Reported measurements

- Fe2O3 (α, 3p, for Fe): core-level binding energy (measured) 56 eV
- La (5p, for La): core-level binding energy (measured) 18 eV
- AlF3 (2p, for Al): core-level binding energy (measured) 76.5 eV
- LiI (4p, for I): core-level binding energy (measured) 122.1 eV
- Nb2O5 (3d5/2, for Nb): core-level binding energy (measured) 207.4 eV
- MgO (film, 1s, for O): core-level binding energy (measured) 531.01 eV
- PdO (O 1s, referenced to adventitious C 1s at 284.6 eV, for O): core-level binding energy (measured) 530.1 eV
- Zn (2p1/2, relative to vacuum level (work function added), for Zn): core-level binding energy (measured) 1049.4 eV
- Ge (2s, for Ge): core-level binding energy (measured) 1414.6 eV
- Al2O3 (film, 1s, deconvoluted, mixed oxide scale on Ti-Al-N film oxidized at 850 C, for O): core-level binding energy (measured) 532.1 eV
- V2O5 (O 1s, average of database entries, for O): core-level binding energy (measured) 530.2 eV
- ZnO (1s, C 1s = 284.6 eV reference, for O): core-level binding energy (measured) 530.6 eV
- HgS (4f7/2, ref Fermi level, for Hg): core-level binding energy (measured) 100.55 eV
- WS2 (powder, S 2p3/2, for S): core-level binding energy (measured) 162.68 eV
- Pr (5p, doublet unresolved, for Pr): core-level binding energy (measured) 22.3 eV
- Nb (3p1/2, for Nb): core-level binding energy (measured) 376.1 eV